By experiment, one obtains for Pr (hexagonal, 298 K) a thermal conductivity of 0.117 W/(cm K).